Laboratory data

Rb2CrF5 (298 K) by measurement -> unit cell a = 7.515 Å, b = 5.724 Å, c = 11.985 Å
NaAg3O2 by measurement -> unit cell a = 6.16 Å, b = 10.44 Å, c = 5.97 Å